## Ba (3d5/2, for Ba)
Experimental results
core-level binding energy: 780.8 eV

## Ca (3s, for Ca)
Experimental results
core-level binding energy: 44.2 eV

## TiO2 ((100) face, 2p3/2, air-exposed surface, for Ti)
Experimental results
core-level binding energy: 458.8 eV

## Ce2O3 (3d5/2, lower-energy peak of doublet, assigned as main peak, for Ce)
Experimental results
core-level binding energy: 884 eV

## SnO2 (3d5/2, C 1s read at 286.9 eV, for Sn)
Experimental results
core-level binding energy: 486.8 eV

## ZnO (powder, 2p3/2, for Zn)
Experimental results
core-level binding energy: 1020.8 eV

## CsI (4d3/2, for I)
Experimental results
core-level binding energy: 51.9 eV

## CsI (3s, for I)
Experimental results
core-level binding energy: 1073.3 eV